compound	heat capacity (lab-measured) [J/(mol K)]
Nb2O5 (300 K)	133
ZrO2 (tabulated as constant-volume specific heat, 300 K)	56
KIO3 (γ, 298 K)	106
Si3N4 (β)	94
CsI (298 K)	53
C (diamond, 298.15 K)	6.1
S (crystal II, 298.15 K)	23
KBF4	111
Na2Mg3Al2Si8O22(OH)2 (glaucophane, 298 K)	645
Pt (298 K)	27
CuBr (F-43m, zincblende, 298 K)	55
Np (298 K)	30
Ge (mean over range, 273 to 373 K)	22
MoO2 (298 K)	56
CrCl3 (D0_4, trigonal, 298 K)	92
Sb (288 K)	24
Mn (I-43m, α, 293 K)	26
ZnSe (α, 298.15 K)	48
PbF2 (α, 298.15 K)	72
NaAlSiO4 (carnegieite, 298 K)	119
Si (mean over range, 273 to 373 K)	21
Mn (cubic, 293 K)	26
Ag	26
B4C (ceramic, hot pressed)	52
PbMoO4	119
SiC (298 K)	27
Sn (α (grey), 298 K)	26
Ce (γ, fcc, 298 K)	27
PbS	53
FeCO3 (R-3c, siderite)	82
P (white, 298 K)	23